UO3 (α, disordered, may deviate from exact stoichiometry, 298.15 K) | experimental | formation enthalpy -1217.5 kJ/mol
Ta2O5 (298 K) | experimental | formation enthalpy -2047 kJ/mol
KBrO3 | experimental | formation enthalpy -361.5 kJ/mol
KBF4 (298 K) | experimental | formation enthalpy -1881.5 kJ/mol
Sr3NpO6 (298 K) | experimental | formation enthalpy -3125.8 kJ/mol
Sm2(SeO3)3 (298.15 K) | experimental | formation enthalpy -2827 kJ/mol
Na2S5 (298.15 K) | experimental | formation enthalpy -410 kJ/mol
P (red, 298 K) | experimental | formation enthalpy -18.4 kJ/mol
TiO (monoclinic, 298 K) | experimental | formation enthalpy -542.7 kJ/mol
HfN (fcc, 298 K) | experimental | formation enthalpy -369.4 kJ/mol
NaN3 (298 K) | experimental | formation enthalpy 21.25 kJ/mol
BeBr2(NH3)4 (298.15 K) | experimental | formation enthalpy -983.66 kJ/mol
HgI2 (P42/nmc, red tetragonal, 298.15 K) | experimental | formation enthalpy -105.4 kJ/mol
TiBr4 (298 K) | experimental | formation enthalpy -616.7 kJ/mol
Cs2NpO4 (298.15 K) | experimental | formation enthalpy -1788.1 kJ/mol
ZrI4 (cubic, 298 K) | experimental | formation enthalpy -488.7 kJ/mol
HgI2 (tetragonal, 298 K) | experimental | formation enthalpy -105.4 kJ/mol
YCl3 | experimental | formation enthalpy -1001 kJ/mol
Mn3O4 (I41/amd, hausmannite, 298 K) | experimental | formation enthalpy -1387.8 kJ/mol
CeBr3 (hexagonal, 298 K) | experimental | formation enthalpy -887 kJ/mol
TaC0.792 (298 K) | experimental | formation enthalpy -125.7 kJ/mol
RbH (298 K) | experimental | formation enthalpy -52 kJ/mol
H3BO3 (298 K) | experimental | formation enthalpy -1089 kJ/mol
Na2S2O3 (298 K) | experimental | formation enthalpy -1123 kJ/mol
SiO2 (cristobalite, 298 K) | experimental | formation enthalpy -906 kJ/mol
Ti3O5 (α-Ti3O5, 298 K) | experimental | formation enthalpy -2460 kJ/mol
As2O3 (298 K) | experimental | formation enthalpy -655.2 kJ/mol
NH4IO4 | experimental | formation enthalpy -339 kJ/mol
FeS2 (Pa-3, pyrite, 298 K) | experimental | formation enthalpy -178.24 kJ/mol
P (red, relative to white phosphorus, 298 K) | experimental | formation enthalpy -17.57 kJ/mol
AlF3(H2O)3 (298 K) | experimental | formation enthalpy -2297 kJ/mol
Na2Fe3Al2Si8O22(OH)2 (C2/m, Fe-glaucophane, 298 K) | experimental | formation enthalpy -10901 kJ/mol